formula & method & density [g/cm³] \\
\hline
Tc (P63/mmc, hcp, 298 K) & experiment & 11.371 \\